Values from experiment

| compound | density [g/cm³], experimental |
|---|---|
| AlMo0.5NbTa0.5TiZr0.5 (B2) | 7.2 |
| Na3RbHg2Ge2S8 (orthorhombic) | 4.073 |
| Li2B3PO8 (triclinic, calculated from X-ray cell) | 2.277 |
| NaAlSi3O8 (low albite (triclinic, ordered), 293 K) | 2.62 |
| K2Cu(SO4)2(H2O)6 (P21/c, cyanochroite, calculated from X-ray cell) | 2.234 |
| KFe(SO4)2 (yavapaiite, calculated from X-ray cell) | 2.92 |
| ZnS (chemical vapor deposited) | 4.08 |
| Ag0.9Cd0.1 | 10.3 |
| CeC2 (I4/mmm, CaC2 type) | 5.586 |
| CaMgSi2O6 (diopside) | 3.28 |
| ZrO2 (ceramic, structural zirconia ceramic) | 6.1 |
| NaCl (Fm-3m, halite) | 2.16 |
| Fe0.496Ni0.504 | 8.256 |
| MgCl2(H2O)6 (bischofite, given as specific gravity) | 1.56 |
| CaO (298 K) | 3.3 |
| Na2SO4(H2O)10 (mirabilite) | 1.465 |